{"formula": "Cu0.71Sb0.29 (β, for Cu, 773 to 923 K)", "source": "measured", "activation energy of diffusion [eV]": 0.25}
{"formula": "Zr (β, for N, 1173 to 1873 K)", "source": "measured", "activation energy of diffusion [eV]": 1.3}
{"formula": "Be (for Ag, in the basal plane, 923 to 1183 K)", "source": "measured", "activation energy of diffusion [eV]": 1.9}
{"formula": "CdS (for Ag, 523 to 773 K)", "source": "measured", "activation energy of diffusion [eV]": 1.2}
{"formula": "Bi2Te3 (for Cu, in the basal plane)", "source": "measured", "activation energy of diffusion [eV]": 0.2}
{"formula": "Si (interstitial oxygen, hydrogen-enhanced diffusion, for O)", "source": "measured", "activation energy of diffusion [eV]": 2}
{"formula": "Si (apparent activation energy, for Al)", "source": "measured", "activation energy of diffusion [eV]": 3.4}
{"formula": "GaAs (film, intrinsic, As-rich (about 1 atm As), for Al)", "source": "measured", "activation energy of diffusion [eV]": 3.5}
{"formula": "Mg2SiO4 (MgO buffered, for Si, along [100], 1523 to 1793 K)", "source": "measured", "activation energy of diffusion [eV]": 4.3}
{"formula": "Mg2SiO4 (olivine, O3 site, for O, 1745 to 2007 K)", "source": "measured", "activation energy of diffusion [eV]": 4.3}
{"formula": "ZnS (sulphur pressure 0.5 atm, for S, 1013 to 1373 K)", "source": "measured", "activation energy of diffusion [eV]": 2.2}
{"formula": "SiC (slow mechanism, for Be)", "source": "measured", "activation energy of diffusion [eV]": 5.2}
{"formula": "AuAg (tracer self-diffusion in alloy of approximately 1:1 composition, for Ag)", "source": "measured", "activation energy of diffusion [eV]": 1.9}
{"formula": "Si (intrinsic diffusion, for B)", "source": "measured", "activation energy of diffusion [eV]": 3.5}
{"formula": "Ti0.47Al0.53 (γ, for Ti)", "source": "measured", "activation energy of diffusion [eV]": 2.6}